Reported measurements

By experiment, one obtains for CuFeS2 (I-42d, chalcopyrite, 298 K) a Grüneisen parameter of 0.98. By experiment, one obtains for K a Grüneisen parameter of 1.4. By experiment, one obtains for Cr2O3 (R-3c, α-Al2O3 type (trigonal), from Hill average bulk modulus, 293 K) a Grüneisen parameter of 1.251. Measurements on Th (derived from tabulated expansion, bulk modulus, density and specific heat) yield a Grüneisen parameter of 1.59. By experiment, one obtains for Mo (bcc) a Grüneisen parameter of 1.6. Measurements on MnF2 (P42/mnm, rutile, using Hill average bulk modulus, 293 K) yield a Grüneisen parameter of 0.626. By experiment, one obtains for KTaO3 (Pm-3m, cubic perovskite, 298 K) a Grüneisen parameter of 1.4. Measurements on RbBr (Fm-3m, rock-salt, from measured expansion, with interpolated compressibility, 270 K) yield a Grüneisen parameter of 1.45.